Experimental results

In the laboratory, Bi1.5Zn0.75Mg0.25Nb0.75Ta0.75O7 shows a breakdown field of 650 kV/cm.
In the laboratory, Al2O3 (ceramic, 99% Al2O3 substrate) shows a breakdown field of 150 kV/cm.
According to lab measurements, (Ba0.7Sr0.3)0.995Nd0.005Ti0.99Mn0.01O3 (ceramic, tetragonal perovskite, at 10 Hz, 298 K) has a breakdown field of 110.6 kV/cm.
According to lab measurements, Na0.46Bi0.46Ca0.08Ti0.92Hf0.08O3 (ceramic, critical field in P-E loops at 20 Hz, mixed R3c and P4bm, nominal composition) has a breakdown field of 140 kV/cm.
In the laboratory, K0.45Na0.45Bi0.1Mg0.0667Nb0.9333O3 (ceramic, relaxor ferroelectric bulk ceramic) shows a breakdown field of 300 kV/cm.
In the laboratory, TiO2 (ceramic, at 60 Hz, typical value) shows a breakdown field of 50 kV/cm.
In the laboratory, BN (film, 0.5 um film deposited on Mo at 1400 C, 298 K) shows a breakdown field of 1970 kV/cm.
According to lab measurements, BaTiO3 (50 Hz AC, maximum value, ferroelectric sample with Curie point 110 C, 293 K) has a breakdown field of 56 kV/cm.
According to lab measurements, BN (polycrystal, hexagonal, pyrolytic, along c, 298 K) has a breakdown field of 1570 kV/cm.
According to lab measurements, Si3N4 (ceramic, gas-pressure sintered) has a breakdown field of 150 kV/cm.
According to lab measurements, KH2PO4 (0.2 mm thick, thermal breakdown, apparently at 150 C) has a breakdown field of 180 kV/cm.
According to lab measurements, Bi0.3995Na0.3995Ba0.051Sr0.15Ti0.85Al0.075Ta0.075O3 (ceramic, 0.05 mm thick) has a breakdown field of 555 kV/cm.
According to lab measurements, Bi0.365Na0.275Sr0.315TiO3 (ceramic, 200 um thick bulk-like ceramic) has a breakdown field of 200 kV/cm.
According to lab measurements, Ba0.7Bi0.3Ti0.7Sc0.3O3 (ceramic, relaxor, energy-storage test) has a breakdown field of 730 kV/cm.
In the laboratory, Sm0.03Ag0.91NbO3 (ceramic) shows a breakdown field of 290 kV/cm.